Reported measurements

[measured] ZnO (powder, micron-sized, annealed at 1200 C): optical gap = 3.19 eV
[measured] LiTaO3: optical gap = 4.9 eV
[measured] TiO2 (I41/amd, film, anatase, Mn-doped, Mn/Ti 6 at.%, Tauc plot): optical gap = 3.4 eV
[measured] As2SSe2 (amorphous, glass; edge at 15% transmission, 0.178 cm thick (absorption about 8 cm-1), optical transmission, 298 K): optical gap = 1.62 eV
[measured] CdS (film, direct, chemical bath deposited at 70 C, UV-vis Tauc plot): optical gap = 2.4 eV
[measured] ZnS: optical gap = 3.58 eV
[measured] TiO2 (powder, anatase, UV-Vis Tauc plot): optical gap = 3.1 eV
[measured] K2Bi8Se13 (β, infrared absorption): optical gap = 0.59 eV
[measured] GaAs (film, 1e+17 carriers per cm³, n-type, solar cell absorber layer, external quantum efficiency edge): optical gap = 1.43 eV
[measured] TiO2 (film, anatase, sprayed film, substrate at 250 C, optical transmission and reflection): optical gap = 3.53 eV
[measured] Ag2S (powder, monoclinic, diffuse reflectance Tauc plot): optical gap = 1.05 eV
[measured] BaTaO2N (Pm-3m, powder, cubic perovskite, UV-vis diffuse reflectance, 298 K): optical gap = 1.86 eV